Experimental results

## KN3
Lab-measured results
Schottky defect formation energy: 1.6 eV

## LiCl (per vacancy pair)
Lab-measured results
Schottky defect formation energy: 2.1 eV

## KI
Lab-measured results
Schottky defect formation energy: 2.2 eV

## CsI (Pm-3m, CsCl structure)
Lab-measured results
Schottky defect formation energy: 1.9 eV

## NaCl (Fm-3m, rocksalt, approximate value)
Lab-measured results
Schottky defect formation energy: 2.3 eV

## NaCl (formation enthalpy)
Lab-measured results
Schottky defect formation energy: 2.4 eV

## KCl (per vacancy pair)
Lab-measured results
Schottky defect formation energy: 2.3 eV